Values from experiment

| compound | density [g/cm³], experimental |
|---|---|
| Fe2O3 (R-3c, hematite, specific gravity of mineral) | 5.26 |
| SiO2 (P63/mmc, high (β) tridymite, high-temperature polymorph) | 2.22 |
| S (S7, 163 K) | 2.183 |
| KAlSi2O6 (leucite (tetragonal), 298 K) | 2.469 |
| AgI (F-43m, miersite, cubic, 298 K) | 5.69 |
| EuOBr | 6.67 |
| HfN (cubic, theoretical) | 13.84 |
| CaTiO3 (perovskite, approximate) | 4 |
| Si (approximate) | 2.3 |
| FeSb2O4 (schafarzikite) | 5.53 |
| (NH4)2HPO4 (P21/c, monoclinic) | 1.619 |
| Cu3BiS3 (P212121, wittichenite, synthetic) | 6.19 |
| HgS (black, cubic) | 7.75 |
| Ni (extrapolated to 0 K, 0 K) | 8.968 |
| CdSe (hexagonal, class 6mm) | 5.68 |
| Ti0.706V0.294 (β (bcc)) | 4.929 |
| Cu0.773Zn0.227 (300 K) | 8.686 |
| LiCl (cubic, 298 K) | 2.07 |
| LiIn(MoO4)2 | 4.21 |
| AgDySe2 (tetragonal, AgYbS2 type) | 7.29 |
| In2Se3 (α) | 5.67 |
| Mn3Al2(SiO4)3 (Ia-3d, spessartite garnet, specific gravity of mineral) | 4.2 |
| Cs4Th(NCS)8 (298 K) | 2.804 |
| Na4Al4Si20O48(H2O)13 (sodium dachiardite, monoclinic) | 2.16 |
| CaO (lime, theoretical, from X-ray diffraction, 298 K) | 3.345 |
| NbSi2 (P6222, C40, X-ray density) | 5.72 |
| ZrC | 6.44 |
| Al6Si2O13 (ceramic, mullite, indicative value) | 3.2 |
| SiC (ceramic, sintered) | 3.18 |
| Pd0.472Cu0.528 | 10.5 |
| K4SnO4 (P-1) | 3.12 |
| Ag1.55Cu0.45S (cubic (I), 573 K) | 6.635 |